Reported measurements

Ge (donor, rounded value, for Sb) | measured | defect level below the conduction band 0.01 eV
Si (labelled D (electron trap), implanted impurity, for Ba) | measured | defect level below the conduction band 0.28 eV
Si (for oxygen-vacancy pair) | measured | defect level below the conduction band 0.17 eV
Si (acceptor, electron-irradiated oxygen-containing silicon, for vacancy-oxygen complex) | measured | defect level below the conduction band 0.16 eV
CuCNS (β, donor impurity band, optical absorption edge, approximate, for excess Cu) | measured | defect level below the conduction band 2 eV
CdSe (donor, for Se deficiency) | measured | defect level below the conduction band 0.14 eV
SiC (P63mc, 4H, donor, hexagonal site, for N) | measured | defect level below the conduction band 0.054 eV
GaAs (donor, attributed to interstitial Cu, for Cu) | measured | defect level below the conduction band 0.07 eV
CdS (Mn 3d level on Cd site in Mn-alloyed host, reported independent of Mn content and temperature, for Mn) | measured | defect level below the conduction band 1.91 eV
Si (active (degraded) state, for boron-oxygen complex BsO2i) | measured | defect level below the conduction band 0.41 eV
Ge (acceptor, second Au level, for Au) | measured | defect level below the conduction band 0.2 eV
Si (for Pt) | measured | defect level below the conduction band 0.25 eV
Si (E center, 0/- transition, approximate, for vacancy-phosphorus pair) | measured | defect level below the conduction band 0.45 eV
SiC (P63mc, 6H, acceptor-like, n-type, for V) | measured | defect level below the conduction band 0.7 eV
Ge (donor, for As) | measured | defect level below the conduction band 0.01 eV
GaAs (F-43m, zincblende, for As vacancy-Zn acceptor complex) | measured | defect level below the conduction band 0.143 eV
Ge (acceptor, (2-/-) transition, activation enthalpy of electron trap, for vacancy-oxygen complex (VO)) | measured | defect level below the conduction band 0.26 eV
SiC (P63mc, 4H, n-type, for threading screw dislocation core) | measured | defect level below the conduction band 0.89 eV
Si (electron-irradiated, P-doped, for vacancy-phosphorus centre (E-centre)) | measured | defect level below the conduction band 0.43 eV
Si (electron trap in irradiated highly B-doped Si, for B interstitial) | measured | defect level below the conduction band 0.45 eV
SiC (P63mc, film, 4H, Z1/2 centre, for C vacancy) | measured | defect level below the conduction band 0.63 eV
SiC (P63mc, 4H, Z1/2 level (IN3 peak), tentative assignment to C vacancy, Al-implanted and annealed at 1700 C, for C vacancy) | measured | defect level below the conduction band 0.6 eV
Si (metastable defect, for substitutional P-interstitial C pair) | measured | defect level below the conduction band 0.3 eV
GaAs (isolated vanadium on Ga site, for V) | measured | defect level below the conduction band 0.14 eV
Si (electron- or gamma-irradiated, for divacancy) | measured | defect level below the conduction band 0.39 eV
Si (donor, substitutional site, for S) | measured | defect level below the conduction band 0.29 eV
GaAs (donor, for Si) | measured | defect level below the conduction band 0.0059 eV
Si (for V) | measured | defect level below the conduction band 0.17 eV
ZnO (ceramic, donor, sintered powder, for excess Zn) | measured | defect level below the conduction band 0.04 eV
Si (n-type, P-doped Czochralski, after rapid thermal processing, for Au) | measured | defect level below the conduction band 0.53 eV
Si (double acceptor, -/2- transition, substitutional, for Zn) | measured | defect level below the conduction band 0.52 eV
Si (acceptor, planar part-of-hexagonal-ring (PHR) configuration, for trivacancy) | measured | defect level below the conduction band 0.34 eV